It takes approximately 1.17 eV to lift an electron across the band gap of CdSnP2. The accepted value for the band gap of SrHgSnS4 is around 2.72 eV. CsSnI2Br has a band gap of approximately 1.4 eV. Sn2P2Se6 is known to have a band gap of approximately 1.73 eV.